Experimental results

Se was studied experimentally, and its heat of fusion equals 6.2 kJ/mol.
As measured, Ti (evaluated, enthalpies extrapolated to melting point) is found to have a heat of fusion of 15 kJ/mol.
Te was studied experimentally, and its heat of fusion equals 18 kJ/mol.
P (white) was studied experimentally, and its heat of fusion equals 0.66 kJ/mol.
As measured, NH4NO3 (solid) is found to have a heat of fusion of 6.4 kJ/mol.
As measured, NbF5 is found to have a heat of fusion of 12 kJ/mol.
As measured, LiNO3(H2O)3 is found to have a heat of fusion of 36 kJ/mol.
As measured, SF6 (at triple point) is found to have a heat of fusion of 5 kJ/mol.
COCl2 (I) was studied experimentally, and its heat of fusion equals 5.7 kJ/mol.
As measured, SbI3 is found to have a heat of fusion of 23 kJ/mol.
KBr was studied experimentally, and its heat of fusion equals 25 kJ/mol.
As measured, Au (Fm-3m, fcc (A1)) is found to have a heat of fusion of 13 kJ/mol.